KZn13 (Fm-3c, NaZn13 type (D2_3)) | measured | unit cell a = 12.36 Å
Dy2Fe17C3 | measured | unit cell a = 8.65 Å, c = 8.42 Å
AgZn2GaSe4 (tetragonal) | measured | unit cell a = 5.724 Å, c = 11.337 Å
NH4ClO4 (I (cubic, high-temperature), 523 K) | measured | unit cell a = 7.67 Å